Experimental results

YbFe5.5Ga6.5 (I4/mmm, ThMn12 type) | experimental | unit cell a = 8.58 Å, c = 5.065 Å
Mn3AsO4(OH)4 (flinkite) | experimental | unit cell a = 9.55 Å, b = 13.11 Å, c = 5.35 Å